Reported measurements

SiO2 (α-quartz, recommended mean value, 293 K) by measurement -> density 2.649 g/cm³
K1.46Sn3.09Bi7.45Se15 (calculated from X-ray cell) by measurement -> density 6.665 g/cm³
Ir (rounded to integer) by measurement -> density 23 g/cm³
Ca3P2 by measurement -> density 2.51 g/cm³
CaSiO3 (parawollastonite, natural, near-ideal composition) by measurement -> density 2.922 g/cm³
Mg6Fe(OH)13CO3(H2O)4 (brugnatellite, calculated from X-ray cell) by measurement -> density 2.21 g/cm³
WP by measurement -> density 12.4 g/cm³
TmFeO3 (Pnma, X-ray density) by measurement -> density 8.155 g/cm³
MgCO3 (298 K) by measurement -> density 3.009 g/cm³
CaSiO3 (wollastonite) by measurement -> density 2.915 g/cm³
Na2CO3(H2O)10 by measurement -> density 1.45 g/cm³
Ca14(PO4)8(CO3)2(H2O) (dahllite, natural fibrous crust, minor Fe and Na) by measurement -> density 3.053 g/cm³